Measurements on Co (at 650 nm) yield a reflectance of 69 %.

By experiment, one obtains for CaWO4 (I41/a, at 600 nm, scheelite, unpolarised, mean over many measurements of natural mineral) a reflectance of 11.4 %.

Measurements on Rb (at 539.6 nm) yield a reflectance of 81.7 %.

By experiment, one obtains for ZnS (F-43m, sphalerite, green light) a reflectance of 18.5 %.

By experiment, one obtains for PtSb0.73Bi0.27 (at 700 nm, stumpflite, R2, polished section) a reflectance of 70.6 %.

By experiment, one obtains for Mo (at 193 nm) a reflectance of 63.8 %.

By experiment, one obtains for Cr (film, at 582 nm) a reflectance of 55.1 %.

Measurements on Cu3AsS4 (at 420 nm, enargite, minimum) yield a reflectance of 27 %.

By experiment, one obtains for Fe1.05Se0.2Te0.8 (at 400 nm, 20 K) a reflectance of 20 %.

Measurements on NiAs2 (at 546 nm, pararammelsbergite, R1, minimum polarised reflectance in air) yield a reflectance of 58.9 %.

By experiment, one obtains for Si (at 206.6 nm) a reflectance of 67.7 %.

By experiment, one obtains for Cu (film, at 10000 nm, fresh vacuum-deposited surface) a reflectance of 98.8 %.

Measurements on Cr (film, at 1240 nm, plated on stainless steel, 298 K) yield a reflectance of 53 %.

By experiment, one obtains for Ni (film, at 1500 nm, freshly evaporated) a reflectance of 79 %.

By experiment, one obtains for Fe2O3 (γ, maghemite, visible light) a reflectance of 24 %.

By experiment, one obtains for CuFeS2 (at 546 nm, chalcopyrite, mean, in air) a reflectance of 43.2 %.

Measurements on Ag3AuTe2 (at 580 nm, petzite) yield a reflectance of 34.9 %.

Measurements on RuS2 (Pa-3, at 546 nm, laurite (pyrite type), natural mineral) yield a reflectance of 42.6 %.

Measurements on Cu (film, at 600 nm, freshly evaporated mirror coating) yield a reflectance of 93.3 %.

By experiment, one obtains for PtSb0.73Bi0.27 (at 580 nm, stumpflite, R2, polished section) a reflectance of 65.6 %.

Measurements on Fe1.5Cr0.2 (Pm-3m, at 700 nm, chromferide) yield a reflectance of 60.8 %.

Measurements on Pt (film, at 400 nm) yield a reflectance of 55.5 %.

By experiment, one obtains for Pd6.5Ag0.5Pb4 (P3121, at 650 nm, norilskite, Ro, natural mineral, in the basal plane) a reflectance of 64.7 %.

Measurements on Ag4SeS (at 625 nm, aguilarite, in air, unpolarised, mean of natural mineral) yield a reflectance of 31.7 %.